Laboratory data

Experiments find that TiNi (A2, probably ordered as B2 type) has a unit cell of a = 3.01 Å.
Experiments find that Th (293 K) has a unit cell of a = 5.09 Å.
Experiments find that Sm2Fe17N2.5 has a unit cell of a = 8.73 Å, c = 12.64 Å.
Experiments find that Cr2O3 (R-3c, corundum) has a unit cell of a = 4.93 Å, c = 13.56 Å.
Experiment gives KMo6S8 (R-3, rhombohedral, hexagonal axes) a unit cell of a = 9.24 Å, c = 11.57 Å.
Experiment gives Cr3Ge (Pm-3n, A15) a unit cell of a = 4.645 Å.
Experiments find that BaTiSi3O9 (P-6c2, benitoite) has a unit cell of a = 6.64 Å, c = 9.795 Å.
Experiments find that CrVO4 (CrVO4-type) has a unit cell of a = 5.568 Å, b = 8.208 Å, c = 5.977 Å.
Experiment gives Eu2SnS4 (orthorhombic, smaller reported cell) a unit cell of a = 11.187 Å, b = 8.768 Å, c = 7.538 Å.
Experiment gives K2CuCl4(H2O)2 (P42/mnm) a unit cell of a = 7.477 Å, c = 7.935 Å.
Experiments find that AlSb (zincblende) has a unit cell of a = 6.135 Å.
Experiments find that BaTiO3 (ceramic, tetragonal perovskite, 298 K) has a unit cell of a = 3.995 Å, c = 4.031 Å.